| Compound | $E_g$ (eV) |
|---|---|
| Ti2S | 0 |
| Ga4Pb4GeS12 | 2.35 |